composition, source, Curie temperature [K]
GdNi2, experimental, 75
"SmCo12B6 (R-3m, SrNi12B6 type)", experimental, 172